Measured properties

Measurements on LaFe3CoSb12 (filled skutterudite, 298 K) yield a unit cell of a = 9.14 Å.
By experiment, one obtains for Be13Y (Fm-3c, D2_3) a unit cell of a = 10.24 Å.
By experiment, one obtains for (H3O)Zr2(PO4)3 (rhombohedral) a unit cell of a = 8.76 Å, c = 23.774 Å.
Measurements on YBa2Cu3O7 (powder, orthorhombic, oxygen content 7-x) yield a unit cell of a = 3.82 Å, b = 3.89 Å, c = 11.66 Å.
By experiment, one obtains for (Mg0.8Fe0.2)3(PO4)2 (sarcopside) a unit cell of a = 10.26 Å, b = 4.75 Å, c = 5.93 Å.
Measurements on NaAl3(PO4)2(OH)4 (brazilianite, monoclinic) yield a unit cell of b = 10.142 Å.
By experiment, one obtains for Fe2O3 (maghemite) a unit cell of a = 8.36 Å.
Measurements on MoF4OSbF5 yield a unit cell of a = 7.47 Å, b = 10.4 Å, c = 9.606 Å.